Measured properties

GdMo6Se8 (Chevrel) was studied experimentally, and its superconducting temperature equals 5.6 K.